Reported measurements

| compound | Néel temperature [K], measured |
|---|---|
| Sr2MnSbO6 (perovskite) | 10 |
| Ho0.2Y0.8Rh2Si2 (upper transition TN1, c-axis moment component) | 6.4 |